Q: What monoclinic angle β has been measured for Pd5Si (monoclinic)?
A: 101 °.

Task: give the experimental result for AlCoF5(H2O)7 (powder, monoclinic, 298 K).
Answer: monoclinic angle β 100 °

Q: What monoclinic angle β has been measured for BaAl2Si6O16(H2O)5 (Ba analog of brewsterite, natural, Italy, slightly impure)?
A: 94 °.

Q: What monoclinic angle β has been measured for Ba2Cs(PO3)5?
A: 125 °.

Q: What monoclinic angle β has been measured for Na2PdO3 (monoclinic, Li2MnO3 type)?
A: 100 °.

Q: What monoclinic angle β has been measured for CaAl1.98Si0.02O3.98N0.02 (powder, monoclinic)?
A: 90 °.

Q: What monoclinic angle β has been measured for Cs4Pr2As4S11?
A: 94 °.

Task: give the experimental result for La2(Si6O13)(TeO3)2 (monoclinic).
Answer: monoclinic angle β 103 °

Q: What monoclinic angle β has been measured for PbSiO3 (monoclinic)?
A: 113 °.

Task: give the experimental result for Ba2CaNiAl2F14 (BaMnGaF7 type).
Answer: monoclinic angle β 92 °

Task: give the experimental result for Tl4Ge4Se10 (Tl4Ge4S10 type).
Answer: monoclinic angle β 107 °

Task: give the experimental result for NiCl2(H2O)6.
Answer: monoclinic angle β 97 °